| composition | microindentation hardness [kgf/mm²], experimental |
|---|---|
| CaB6 (load 30 g) | 2700 |
| V3B4 (load 50 g) | 2350 |
| MoSi2 (120 g load) | 950 |
| VC (film, vapour-deposited at 550 C) | 2350 |